composition, source, unit cell
"HoPtSn (P-62m, Fe2P type)", lab-measured, "a = 7.418 Å, c = 3.966 Å"
Li (4.2 K), lab-measured, a = 3.491 Å
Li4CrSbO6, lab-measured, "a = 5.136 Å, b = 8.89 Å, c = 9.809 Å"
"CePt2Ge2 (I4/mmm, CeAl2Ga2 type)", lab-measured, "a = 4.4 Å, c = 9.87 Å"
Hg3Se2Br2 (orthorhombic), lab-measured, "a = 9.42 Å, b = 9.74 Å, c = 8.87 Å"
Pb2B2S5 (tetragonal), lab-measured, c = 15.47 Å
"ZrC0.957 (Fm-3m, NaCl type, 771 K)", lab-measured, a = 4.698 Å
TaB2 (hexagonal), lab-measured, "a = 3.09 Å, c = 3.24 Å"
FeP2 (orthorhombic), lab-measured, "b = 5.654 Å, c = 2.719 Å"
(NH4)0.5Mn1.25(H2O)2BP2O8(H2O)0.5 (hexagonal), lab-measured, "a = 9.51 Å, c = 15.711 Å"
"Sb2Te3 (R-3m, hexagonal cell)", lab-measured, a = 4.25 Å
"FePO4 (powder, monoclinic P21/n)", lab-measured, "a = 5.489 Å, b = 7.493 Å, c = 8.055 Å"
"Co (P63/mmc, hcp)", lab-measured, a = 2.514 Å
Pu (β (monoclinic)), lab-measured, "a = 9.284 Å, b = 10.463 Å, c = 7.859 Å"
S (orthorhombic), lab-measured, "a = 10.465 Å, b = 12.866 Å, c = 24.486 Å"
U2Ga3 (orthorhombic), lab-measured, "a = 7.583 Å, b = 9.398 Å, c = 9.382 Å"